| formula | core-level binding energy [eV], experimental |
|---|---|
| CaO (2p3/2, oxide grown on metal, for Ca) | 346.1 |
| KIO3 (3s, charging-corrected, relative to vacuum, for K) | 38.4 |
| TiN (film, 1s, for N) | 397.2 |
| MoS2 (2p3/2, referenced to Au 4f7/2 = 83.8 eV, for S) | 161.7 |